[measured] Y0.75Ho0.25C2 (powder, body-centred tetragonal, for C-C, 298 K): bond length = 1.28 Å
[measured] Ru2Si3 (Pbcn, orthorhombic Ru2Ge3 type, for Ru-Si): bond length = 2.319 Å
[measured] LiVO2 (six equal distances, octahedral Li, for Li-O): bond length = 2.14 Å
[measured] NaB15 (Imma, average within icosahedra, for B-B): bond length = 1.807 Å
[measured] K4MnCl6 (R-3c, K4CdCl6 type, for Mn-Cl): bond length = 2.54 Å
[measured] MnP4 (triclinic 2-layer (2L), average, P atoms with three P neighbours, for P-P): bond length = 2.239 Å
[measured] Zn5(OH)8(NO3)2(H2O)2 (C2/m, octahedral Zn(2)-OH, two bonds, for Zn-O): bond length = 2.16 Å
[measured] YbAgPb (hP9-YbAgPb type, for Ag-Pb): bond length = 2.813 Å